Zr (573 K) by measurement -> linear thermal expansion coefficient 5.4 10⁻⁶/K
SiC (ceramic) by measurement -> linear thermal expansion coefficient 4.1 10⁻⁶/K
HfC (NaCl type, 273 to 873 K) by measurement -> linear thermal expansion coefficient 6.6 10⁻⁶/K
Os (in the basal plane, 300 K) by measurement -> linear thermal expansion coefficient 4.16 10⁻⁶/K
Yb2Si2O7 (mean value) by measurement -> linear thermal expansion coefficient 3.91 10⁻⁶/K
PbSe (Fm-3m, clausthalite, 300 K) by measurement -> linear thermal expansion coefficient 19.4 10⁻⁶/K
Cs8Sn44 (powder, clathrate type I, 120 to 300 K) by measurement -> linear thermal expansion coefficient 11.33 10⁻⁶/K
Ti2AlN (H phase, along a) by measurement -> linear thermal expansion coefficient 10.3 10⁻⁶/K
Th (α, 298 K) by measurement -> linear thermal expansion coefficient 11.4 10⁻⁶/K
Th (333 to 373 K) by measurement -> linear thermal expansion coefficient 11.4 10⁻⁶/K
RuO2 (along c, 293 K) by measurement -> linear thermal expansion coefficient -2 10⁻⁶/K
BaAl2Si2O8 (monoclinic celsian, 293 to 1273 K) by measurement -> linear thermal expansion coefficient 2.29 10⁻⁶/K
Os (along c, 300 K) by measurement -> linear thermal expansion coefficient 5.84 10⁻⁶/K
Ni (Fm-3m, fcc, 298 to 573 K) by measurement -> linear thermal expansion coefficient 14.4 10⁻⁶/K
GaN (P63mc, film, wurtzite, epitaxial single crystal, 50-150 um thick, (001) oriented, along a, 300 to 900 K) by measurement -> linear thermal expansion coefficient 5.59 10⁻⁶/K
SiC (6H, high temperature, along a) by measurement -> linear thermal expansion coefficient 4.2 10⁻⁶/K
Ni (commercial purity, typical) by measurement -> linear thermal expansion coefficient 11.9 10⁻⁶/K
Gd2Zr2O7 (Fd-3m, pyrochlore, mean value, 293 to 1273 K) by measurement -> linear thermal expansion coefficient 11.6 10⁻⁶/K
Si (diamond, 300 K) by measurement -> linear thermal expansion coefficient 2.5 10⁻⁶/K
WC (along a) by measurement -> linear thermal expansion coefficient 5 10⁻⁶/K
FeF2 (tetragonal, along a, 298 K) by measurement -> linear thermal expansion coefficient 16.6 10⁻⁶/K
Ni (commercially pure, 293 to 813 K) by measurement -> linear thermal expansion coefficient 16.7 10⁻⁶/K
TiO2 (P42/mnm, rutile, mean linear, averaged over directions, 313 K) by measurement -> linear thermal expansion coefficient 8 10⁻⁶/K
KH2PO4 (in the basal plane) by measurement -> linear thermal expansion coefficient 26.4 10⁻⁶/K